Li (cubic, adiabatic, 298 K) was studied experimentally, and its elastic constant C44 equals 8.8 GPa.

As measured, FeS2 (Pa-3, pyrite, 298 K) is found to have an elastic constant C44 of 114 GPa.

BaO was studied experimentally, and its elastic constant C44 equals 34 GPa.

Kr (Fm-3m, fcc, zero sound, 114 K) was studied experimentally, and its elastic constant C44 equals 1.44 GPa.

As measured, Pd (adiabatic, 298 K) is found to have an elastic constant C44 of 72 GPa.

PbF2 (Fm-3m, CaF2 type, 298 K) was studied experimentally, and its elastic constant C44 equals 21 GPa.

As measured, Cd (P63/mmc, hcp) is found to have an elastic constant C44 of 20.4 GPa.

TiO2 (P42/mnm, rutile, adiabatic, 298 K) was studied experimentally, and its elastic constant C44 equals 124.4 GPa.

RbI (300 K) was studied experimentally, and its elastic constant C44 equals 2.87 GPa.

As measured, NaCl is found to have an elastic constant C44 of 12.75 GPa.

As measured, Er (P63/mmc, hcp) is found to have an elastic constant C44 of 27.4 GPa.

As measured, Ba2NaNb5O15 (orthorhombic, constant electric field) is found to have an elastic constant C44 of 65 GPa.